Values from experiment

| composition | hole mobility [cm²/(V s)], measured |
|---|---|
| Si (p-type, heavily B-implanted layer (2e16 cm-2), annealed 1150 C for 2 min, Hall) | 28 |